- Bi1.73Pb0.35Sr1.89Ca1.86Cu3O9.91 (zero resistance): superconducting temperature (measured) 105 K
- Tl (P63/mmc, α, A3): superconducting temperature (measured) 2.38 K
- ErBa2Cu3O7 (ceramic, zero resistance, oxygen content given only as O(9-y)): superconducting temperature (measured) 91 K
- Ti0.6Mo0.4 (Im-3m, bcc (β)): superconducting temperature (measured) 2.8 K
- LaFePO (undoped, approximate): superconducting temperature (measured) 4 K
- U2PtC2 (U2IrC2 type): superconducting temperature (measured) 1.5 K
- Ca0.1WO3 (hexagonal): superconducting temperature (measured) 3.4 K
- Pd1.25Te2 (P-3m1, C6, unannealed): superconducting temperature (measured) 1.9 K